[lab-measured] Co0.503Al0.497 (Pm-3m, B2, for Co, 1523 K): diffusion coefficient = 2.8e-10 cm²/s
[lab-measured] WO3 (film, chemical diffusion coefficient, evaporated film, for H): diffusion coefficient = 2e-08 cm²/s
[lab-measured] Mg1.2Mn0.8SiO4 (olivine, Mn-Mg interdiffusion, for Mn, along c, 1473 K): diffusion coefficient = 2.4e-11 cm²/s
[lab-measured] Pr2NiO4 (K2NiF4 type, tracer D*, oxygen-excess (4+delta), for O, 973 K): diffusion coefficient = 9e-08 cm²/s
[lab-measured] SiO2 (amorphous, literature values vary by orders of magnitude with concentration and ambient, for As, 1473 K): diffusion coefficient = 4.4e-15 cm²/s
[lab-measured] Si (for B, 1173 K): diffusion coefficient = 4.4e-16 cm²/s
[lab-measured] Fe (Fm-3m, γ, partial diffusion coefficient, for Ti, 1373 K): diffusion coefficient = 4.1e-11 cm²/s
[lab-measured] Ag (8.3 at% Zn, for Zn, 1123 K): diffusion coefficient = 1.2e-08 cm²/s
[lab-measured] Cr0.092Ni0.79Co0.118 (fcc, main ternary interdiffusion coefficient, Co solvent-fixed frame, for Cr, 1573 K): diffusion coefficient = 1.25e-09 cm²/s
[lab-measured] Na0.054WO3 (for Na): diffusion coefficient = 2e-16 cm²/s
[lab-measured] Ti (β, for N, 1273 K): diffusion coefficient = 5.51e-08 cm²/s
[lab-measured] Ti0.9671Ni0.0329 (Im-3m, β, for Ti, 1333.15 K): diffusion coefficient = 8.66e-09 cm²/s